Experimental results

H2S was studied experimentally, and its melting point equals 187.68 K.
As measured, NbTe (cubic, column does not distinguish melting from decomposition) is found to have a melting point of 1922 K.
Mg3(PO4)2 (powder) was studied experimentally, and its melting point equals 1621 K.
KH2AsO4 was studied experimentally, and its melting point equals 561.15 K.
As measured, Cu2GeS3 (H.T.) is found to have a melting point of 1210 K.
TiC (Fm-3m, rock-salt) was studied experimentally, and its melting point equals 3210 K.
Lu was studied experimentally, and its melting point equals 1937 K.
As measured, LiBeF3 is found to have a melting point of 633 K.
As2Se3 was studied experimentally, and its melting point equals 627 K.
Zr (bcc) was studied experimentally, and its melting point equals 2123 K.
As measured, Mn4Si7 is found to have a melting point of 1430 K.
As measured, CdSe (hexagonal, point group 6mm) is found to have a melting point of 1525 K.